Experimental results

Experiments find that (ZrO2)92(Y2O3)8 (Fm-3m, powder, cubic (c-ZrO2), as-grown, before annealing) has a unit cell of a = 5.14 Å.

Experiment gives BaLi0.5Os0.5O3 (perovskite, pseudocubic subcell, cube root of volume per formula unit) a unit cell of a = 4.05 Å.

Experiments find that Fe3Ge (P63/mmc, powder, DO19 (Ni3Sn type)) has a unit cell of a = 5.17 Å, c = 4.22 Å.

Experiments find that Pb(Ni0.3333Sb0.6667)0.05(Zr0.52Ti0.48)0.95O3 (powder, tetragonal perovskite, calcined powder, coexisting rhombohedral phase) has a unit cell of a = 4.04 Å, c = 4.11 Å.

Experiment gives Nd5Rh4Sn10 (P4/mbm, Sc5Co4Si10 type) a unit cell of a = 13.99 Å, c = 4.59 Å.

Experiment gives Ti7O13 (β, triclinic, nonconventional body-centred cell, 298 K) a unit cell of a = 5.54 Å, b = 7.13 Å, c = 38.15 Å.

Experiments find that Tl2LiBi(NO2)6 (cubic) has a unit cell of a = 10.64 Å.

Experiment gives PbSb2S4 (zinkenite, orthorhombic) a unit cell of a = 12.29 Å, b = 13.6 Å, c = 8.66 Å.

Experiment gives Au (Fm-3m, fcc, 298 K) a unit cell of a = 4.08 Å.

Experiments find that Li3N (P6/mmm, hexagonal (C32)) has a unit cell of a = 3.66 Å, c = 3.88 Å.

Experiments find that CrSe (hexagonal) has a unit cell of a = 3.71 Å, c = 6.03 Å.

Experiments find that Cr0.82Si0.18 (Pm-3n, A15, beta-Cr3Si phase at 18 at.% Si) has a unit cell of a = 4.58 Å.